Values from experiment

According to lab measurements, AgZnF3 (perovskite, cubic or pseudocubic cell) has a unit cell of a = 3.98 Å.
In the laboratory, Co3O4 (Fd-3m, spinel) shows a unit cell of a = 8.066 Å.